What is the bandgap of Ca2P2O7? It is 8.3 eV. What is the bandgap of Ca3AlSb3? It is 0.65 eV.